composition	superconducting temperature (experimental) [K]
GdBaSrCu3O6.95	82
YBa2Cu3O7 (film, approximate, good films)	90
Li0.6FeAs (hole doped by Li vacancies)	18
Mo2C	2.9
HfOs2 (Laves)	2.7
PtNb3	11
La1.85Sr0.15CuO4 (approximate)	40
YBa2Cu3O6.95 (Pmmm, orthorhombic)	93
Bi26Tl74 (Pm-3m, Cu3Au type, ordered state)	4.2
In	3.4
CdCNi3 (Pm-3m, cubic anti-perovskite, approximate)	3
NbN (δ', tetragonal)	7.2
YBa2Cu3O7 (approximate value for the RBa2Cu3O7 series)	92
Mo3Ir (Pm-3n, A15)	8.5
Ca0.82La0.18Fe2As1.88P0.12	45
PdH (Fm-3m, NaCl type, approximate value)	9